Experimental results

Experiments find that NH4VO3 (Pbcm, at 589 nm, greatest principal value) has a refractive index of 1.925.
Experiments find that NaLaSiO4 (at 589 nm, hexagonal, along c) has a refractive index of 1.84.
Experiments find that Cu3(CO3)2(OH)2 (at 589 nm, azurite, single value) has a refractive index of 1.76.
Experiments find that Rb4Th(NCS)8(H2O)2 (at 589 nm, least principal value) has a refractive index of 1.666.